Measured properties

compound	thermal conductivity (experimental) [W/(m K)]
LiF (typical, depends on purity and specimen size, 0.2 K)	0.09
BN (ceramic, α)	20
C (graphite, in the basal plane, 300 K)	2000
C (graphite, pyrolytic graphite, in the basal plane, 298 K)	500
Ga2O3 (C2/m, β)	21
SiC (300 K)	88
Sn (β-Sn, 323 K)	60.7
In (A6)	81.7
Rb (273 K)	60
Fe2O3 (hematite, natural, 298 K)	11.3
Cu (crown copper, 288 K)	418.2
Ni (99.9% pure, 293 K)	89.6
Fe (ingot iron, 99.9+% purity, 298 K)	71
VSi2 (70 K)	50.2
LiF (isotopically enriched, 50.1% 6Li, 80 K)	115
Ta (300 K)	52.1
Pb10Ge32Se58 (amorphous, 298 K)	0.362
NiFe2O4 (Fd-3m, inverse spinel, approximate value, 298 K)	3.8
LiLuF4 (I41/a, scheelite, 300 K)	6
Al2O3 (ceramic, 298 K)	31.4
UN (1275 K)	25.1
As2S3 (amorphous)	0.36
SiC (1673 K)	15.1
Pt (smoothed fit to data, 200 K)	71.129